Reported measurements

formula & method & static permittivity \\
\hline
Mg2SiO4 (ceramic, forsterite, microwave frequency, purified material) & experiment & 6.8 \\
SiO2 (amorphous, 10 kHz to 25 GHz, 298 K) & experiment & 3.8 \\